Values from experiment

| composition | linear thermal expansion coefficient [10⁻⁶/K], lab-measured |
|---|---|
| S (orthorhombic, along b, 298 K) | 86.04 |
| Pb (197.52 K) | 27.37 |
| CaMg(CO3)2 (R-3, dolomite, along c, 313 K) | 20.6 |
| B4C (ceramic, mean up to the stated temperature) | 5.5 |
| Cu (oxygen-free high-conductivity copper, 99.99+%, 298 to 573 K) | 17.7 |
| ThCl4 (293 to 423 K) | 30 |
| ZrSiO4 (zircon, along a, 298 to 873 K) | 3.1 |
| SiO2 (amorphous, 400 to 700 K) | 0.6 |
| SiB6 (298 to 1273 K) | 5.95 |
| La2NiO4 (Ruddlesden-Popper, 298 to 1173 K) | 13.8 |
| Th (Fm-3m, fcc, 298 K) | 12 |
| SiO2 (amorphous, fused silica, >98% SiO2) | 0.5 |
| LiAlO2 (tetragonal, along a) | 7.1 |
| Al (polycrystal, 1199 high-purity grade, O temper, 293 to 373 K) | 23.6 |
| BN (ceramic, parallel to pressing direction, 2.08 g/cm3, contains 6% B2O3, 348 to 2273 K) | 6.2 |
| Al2O3 (fused material) | 7.9 |